Laboratory data

formula, source, bond length [Å]
"TmFeO3 (Pnma, shortest rare earth-O distance, for Tm-O)", experimental, 2.215